Reported measurements

Measurements on HfV2 (cubic, 298 K) yield a linear thermal expansion coefficient of 9.9 10⁻⁶/K.
Measurements on Nb2O5 (473 to 673 K) yield a linear thermal expansion coefficient of -1.2 10⁻⁶/K.
Measurements on La2Zr2O7 (1273 K) yield a linear thermal expansion coefficient of 9.1 10⁻⁶/K.
Measurements on Cu (1100 K) yield a linear thermal expansion coefficient of 23.7 10⁻⁶/K.
Measurements on (Bi0.95Zr0.05)0.85Y0.15O1.5 (ceramic, oxygen excess, O1.5+delta, 320 to 710 K) yield a linear thermal expansion coefficient of 13.8 10⁻⁶/K.
Measurements on Ti (200 K) yield a linear thermal expansion coefficient of 7 10⁻⁶/K.
Measurements on BeO (ceramic, 99.5% pure ceramic, 273 to 673 K) yield a linear thermal expansion coefficient of 7.5 10⁻⁶/K.
Measurements on TiC (face-centred cubic) yield a linear thermal expansion coefficient of 7.61 10⁻⁶/K.
Measurements on ZnO (tetrapod whiskers) yield a linear thermal expansion coefficient of 4 10⁻⁶/K.
By experiment, one obtains for Au0.451Ag0.549 (293 to 1073 K) a linear thermal expansion coefficient of 18.7 10⁻⁶/K.
By experiment, one obtains for Nb (polycrystal, 293 K) a linear thermal expansion coefficient of 6.88 10⁻⁶/K.
By experiment, one obtains for SiO2 (amorphous, fused silica, fiber, 99.7 wt% SiO2) a linear thermal expansion coefficient of 0.54 10⁻⁶/K.